Values from experiment

[experimental] CsDy(SO4)2(H2O)4 (P21/c, at 665 nm, middle principal value): refractive index = 1.5